## Co (298.15 K)
Experimental results
heat capacity: 24.67 J/(mol K)

## As (273 K)
Experimental results
heat capacity: 24.31 J/(mol K)

## C (diamond, 283.9 K)
Experimental results
heat capacity: 5.669 J/(mol K)

## KAl2(AlSi3O10)(OH)2 (muscovite)
Experimental results
heat capacity: 317 J/(mol K)

## Cu (oxygen-free, 99.95% Cu)
Experimental results
heat capacity: 24.5 J/(mol K)

## Pb (300 K)
Experimental results
heat capacity: 26.95 J/(mol K)

## PbCl2 (298 K)
Experimental results
heat capacity: 73.2 J/(mol K)

## Si (at about 50 C, 323 K)
Experimental results
heat capacity: 21.2 J/(mol K)

## CdSO4
Experimental results
heat capacity: 100.4 J/(mol K)

## Sb2O4
Experimental results
heat capacity: 122 J/(mol K)

## V (Im-3m, bcc, mean over range, 273 to 373 K)
Experimental results
heat capacity: 25.4 J/(mol K)

## BeAlSiO4(OH) (euclase, 298.15 K)
Experimental results
heat capacity: 126.7 J/(mol K)

## PdTe2 (300.74 K)
Experimental results
heat capacity: 76.74 J/(mol K)

## Ir (298.15 K)
Experimental results
heat capacity: 25.52 J/(mol K)

## Na2HPO4 (298 K)
Experimental results
heat capacity: 135.4 J/(mol K)

## CaFeSi2O6 (clinohedenbergite, assessed, from fitted Cp equation, 298 K)
Experimental results
heat capacity: 167 J/(mol K)

## Pb4SiO6 (298 K)
Experimental results
heat capacity: 229.73 J/(mol K)

## Na (273 K)
Experimental results
heat capacity: 27.6 J/(mol K)

## W (room temperature or 0-100 C mean)
Experimental results
heat capacity: 26.2 J/(mol K)

## As2S3 (amorphous)
Experimental results
heat capacity: 112 J/(mol K)

## Zn (mean over range, 293 to 373 K)
Experimental results
heat capacity: 25.4 J/(mol K)

## UO2 (Fm-3m, fluorite)
Experimental results
heat capacity: 63.27 J/(mol K)

## Ag2O (298.15 K)
Experimental results
heat capacity: 65.68 J/(mol K)

## Nb
Experimental results
heat capacity: 24.9 J/(mol K)